## RbCr(SO4)2(H2O)12 (at 718 nm, alum, relative to air, 285 to 290 K)
Experimental results
refractive index: 1.5

## Al2O3 (visible)
Experimental results
refractive index: 1.8

## Mg(OH)2 (at 589 nm, brucite, along c)
Experimental results
refractive index: 1.6

## Li2BeF4 (at 589 nm, middle principal value)
Experimental results
refractive index: 1.3

## La2(SO4)3(H2O)9
Experimental results
refractive index: 1.6

## Sb2S3 (at 589.3 nm, stibnite, lower of two directional values)
Experimental results
refractive index: 4.5

## Ca1.935Fe0.94Na0.005K0.005Mn0.005Mg0.01Al2.135Ti0.005Si2.985O12(OH) (at 589 nm, epidote, natural, middle principal value)
Experimental results
refractive index: 1.8

## LiGaO2 (at 600 nm, least principal value)
Experimental results
refractive index: 1.7

## KTa0.65Nb0.35O3 (at 633 nm, in the basal plane)
Experimental results
refractive index: 2.3

## K2Co(NCO)4 (middle principal value)
Experimental results
refractive index: 1.5

## MnSO4(H2O)4 (at 589 nm, monoclinic, least principal value)
Experimental results
refractive index: 1.5

## CsHgCl3 (at 589 nm, middle principal value)
Experimental results
refractive index: 1.8